Task: give the experimental result for S (cyclo-S20, orthorhombic).
Answer: unit cell a = 18.58 Å, b = 13.181 Å, c = 8.6 Å

Q: What unit cell has been measured for Al4.67Si1.17P0.17O9.76 (mullite type)?
A: a = 7.572 Å, b = 7.696 Å, c = 2.886 Å.